Experiments find that Cu0.15Mn0.85 (powder, tetragonal, nearly cubic) has a Néel temperature of 380 K. Experiment gives Pr3Pd20Ge6 (Fm-3m, Cr23C6 type, 4a site Pr ordering, zero field) a Néel temperature of 0.077 K. Experiments find that ErFeO3 (perovskite) has a Néel temperature of 641 K. Experiment gives Cr2GaN (P63/mmc, MAX phase, spin-density-wave transition, approximate) a Néel temperature of 170 K. Experiments find that Fe1.18Rh0.82O3 has a Néel temperature of 575 K. Experiment gives BiFeO3 a Néel temperature of 673 K. Experiments find that TbFeO3 (Fe sublattice ordering) has a Néel temperature of 650 K. Experiment gives BaNd2O4 (powder, one of two Nd sites orders) a Néel temperature of 1.7 K. Experiment gives URu2Si2 (I4/mmm, ThCr2Si2 type) a Néel temperature of 17 K. Experiments find that Mn3Zn0.1Co0.9N (Pm-3m, polycrystal, antiperovskite, canted antiferromagnet) has a Néel temperature of 276 K. Experiments find that PrBa2Cu4O8 (orthorhombic Cu-2212C, approximate, antiferromagnetic-like transition, oxygen content 8-delta) has a Néel temperature of 18 K. Experiment gives Cr0.96Rh0.04 a Néel temperature of 553 K. Experiment gives Sm (rhombohedral) a Néel temperature of 109 K. Experiments find that K0.8Fe1.6Se2 (245 phase, sqrt5 x sqrt5 Fe-vacancy order, approximate; block antiferromagnetic order) has a Néel temperature of 559 K. Experiments find that CeAu2Si2 has a Néel temperature of 10 K. Experiments find that CuCrS2 has a Néel temperature of 39 K.